Reported measurements

[measured] Be5B (P4/nmm, tetragonal): unit cell = a = 3.37 Å, c = 7.05 Å
[measured] Ba2Cu3P4: unit cell = a = 9.35 Å, b = 12.41 Å, c = 6.19 Å
[measured] ZnO (film, textured sputtered film, 5% O2 in plasma gas, O/Zn 0.95): unit cell = c = 5.21 Å
[measured] ZnCr2S4 (Fd-3m, spinel): unit cell = a = 9.99 Å
[measured] RuNb (β'' martensite, monoclinic, low-temperature phase): unit cell = b = 4.28 Å
[measured] FeO(OH) (lepidocrocite (γ), Amam setting): unit cell = a = 3.88 Å, b = 12.54 Å, c = 3.07 Å
[measured] MgB2 (P6/mmm, C32 (AlB2 type)): unit cell = a = 3.08 Å, c = 3.52 Å
[measured] TiC0.76 (Fm-3m, B1, 300 K): unit cell = a = 4.33 Å